Experimental results

- CeB6 (phase II to III transition at zero field): Néel temperature (measured) 2.3 K
- CsNiCl3 (P63/mmc): Néel temperature (measured) 4.5 K
- YMnO3: Néel temperature (measured) 76 K
- (MnCl)LaNb2O7: Néel temperature (measured) 53 K
- Cr0.875Re0.125: Néel temperature (measured) 523 K
- EuTiO3 (film, epitaxial on SrTiO3, post-annealed to bulk lattice constant): Néel temperature (measured) 5.1 K
- CsMnCl3(H2O)2 (Pcca): Néel temperature (measured) 4.89 K
- EuTiO3 (Pm-3m, cubic perovskite): Néel temperature (measured) 5.3 K